Laboratory data

According to lab measurements, ZnO ((000-1) face, chemically cleaned, air exposed, with Ag) has a Schottky barrier for electrons of 0.8 eV.